Measured properties

When CrO(OH) (Pnnm, guyanaite, calculated from X-ray cell) is measured, the density is 4.574 g/cm³. Researchers measured ThB2O5 (C2/m, monoclinic, calculated from lattice constants) and found that its density is 5.502 g/cm³. When Mg1.8Fe0.2SiO4 (olivine, 300 K) is measured, the density is 3.353 g/cm³. Researchers measured CuFe2O4 (spinel) and found that its density is 5.28 g/cm³. Researchers measured Na2Fe(CN)5NO(H2O)2 (orthorhombic, 298 K) and found that its density is 1.687 g/cm³. Researchers measured Al(H2AsO4)3(H2O)2 (orthorhombic, calculated from lattice parameters) and found that its density is 3.27 g/cm³. When Mg (approximate) is measured, the density is 1.7 g/cm³. When LiNbO3 (1373 K) is measured, the density is 4.6 g/cm³. When Sb2Se3 (Pnma, orthorhombic) is measured, the density is 5.84 g/cm³. When In2S3 is measured, the density is 4.63 g/cm³. Researchers measured Ca2SiO4 (Pnma, powder, α'H, 1523 K) and found that its density is 3.111 g/cm³. When H2O (P42/nmc, ice VI, data reduced to 1 atm, 110 K) is measured, the density is 1.31 g/cm³. Researchers measured Li0.525Al0.475 (Fd-3m, B32 (NaTl type)) and found that its density is 1.669 g/cm³. Researchers measured (NH4)6Sn3S9(H2O)1.3 (monoclinic, 100 K) and found that its density is 2.154 g/cm³. Researchers measured Se (hexagonal (grey)) and found that its density is 4.79 g/cm³. Researchers measured B (293 K) and found that its density is 2.33 g/cm³.